Fe2B (extrapolated to 0 K, 0 K) | experimental | saturation moment per atom 1.3 μB
Dy (P63/mmc, hcp, 0 K) | experimental | saturation moment per atom 10 μB
Co2MnGa (Fm-3m, L2_1 Heusler) | experimental | saturation moment per atom 1 μB
CoFe2O4 (extrapolated to 0 K and infinite field, 0 K) | experimental | saturation moment per atom 0.52 μB
PrCo12B6 (R-3m, SrNi12B6 type, 4.2 K) | experimental | saturation moment per atom 0.44 μB
Eu3Fe5O12 (Ia-3d, garnet, absolute saturation moment) | experimental | saturation moment per atom 0.12 μB
CdCr2Se4 (Fd-3m, spinel, 4 K) | experimental | saturation moment per atom 0.77 μB
TbN (0 K) | experimental | saturation moment per atom 3.1 μB